By experiment, one obtains for IrMn3 (Pm-3m, L12 (AuCu3 type), approximate) a resistivity of 100 μΩ cm.